Researchers measured ZnTe (cubic) and found that its elastic constant C44 is 31.2 GPa.
Researchers measured Fe (Im-3m, bcc, extrapolated to 0 K, 0 K) and found that its elastic constant C44 is 112 GPa.
When Cu (cubic) is measured, the elastic constant C44 is 75.6 GPa.
When W (293 K) is measured, the elastic constant C44 is 161 GPa.
When KCl (adiabatic, 298 K) is measured, the elastic constant C44 is 6.27 GPa.
When BaF2 (300 K) is measured, the elastic constant C44 is 26 GPa.
When AgMg (beta', 300 K) is measured, the elastic constant C44 is 47.55 GPa.
When SrCl2 (Fm-3m) is measured, the elastic constant C44 is 9.72 GPa.
When Ni2MnGa is measured, the elastic constant C44 is 103 GPa.
When HgS (F-43m, β (metacinnabar, sphalerite)) is measured, the elastic constant C44 is 26.4 GPa.
Researchers measured Ni (cubic, magnetically saturated, 298 K) and found that its elastic constant C44 is 124 GPa.
When BaTiO3 (tetragonal, constant electric field, 298 K) is measured, the elastic constant C44 is 54.4 GPa.
Researchers measured TiN (film, cubic, epitaxial single-crystal film on MgO(001), 1.2 um thick) and found that its elastic constant C44 is 171 GPa.
When Gd3Sc2Ga3O12 (Ia-3d, garnet) is measured, the elastic constant C44 is 80.4 GPa.
Researchers measured InSb (300 K) and found that its elastic constant C44 is 30.71 GPa.
Researchers measured Pt (300 K) and found that its elastic constant C44 is 76.5 GPa.
When Ni (Fm-3m, fcc, adiabatic, 300 K) is measured, the elastic constant C44 is 123.5 GPa.
When FeS2 (cubic) is measured, the elastic constant C44 is 105.5 GPa.
When Ba(NO2)2(H2O) is measured, the elastic constant C44 is 11.2 GPa.
Researchers measured Fe3O4 (Fd-3m, magnetite, spinel, 298 K) and found that its elastic constant C44 is 95.5 GPa.
Researchers measured CsGa(SeO4)2(H2O)12 (alum) and found that its elastic constant C44 is 7.56 GPa.
Researchers measured InAs (cubic) and found that its elastic constant C44 is 39.6 GPa.
Researchers measured InSb (F-43m, zinc-blende) and found that its elastic constant C44 is 31.11 GPa.
Researchers measured RbI (Fm-3m, NaCl type, adiabatic, 298 K) and found that its elastic constant C44 is 2.79 GPa.
Researchers measured NaBr (Fm-3m, NaCl type, 4.2 K) and found that its elastic constant C44 is 10.7 GPa.
When SiO2 (α quartz, constant electric field) is measured, the elastic constant C44 is 57.9 GPa.
Researchers measured Al70Pd20Mn10 (icosahedral quasicrystal, 298 K) and found that its elastic constant C44 is 72 GPa.
When LiCl (Fm-3m, rock salt) is measured, the elastic constant C44 is 24.9 GPa.
Researchers measured MgAl2O4 (Fd-3m, spinel, natural crystal, adiabatic, before heat treatment, 999 K) and found that its elastic constant C44 is 146.1 GPa.
When Ru (P63/mmc, hcp, 300 K) is measured, the elastic constant C44 is 181 GPa.
When Al (300 K) is measured, the elastic constant C44 is 28.21 GPa.
Researchers measured Pb0.9765Tl0.0235 (77 K) and found that its elastic constant C44 is 18.03 GPa.